Band gap
- IrSiZr: 0 eV
- pentamolybdenum trisilicide: 0 eV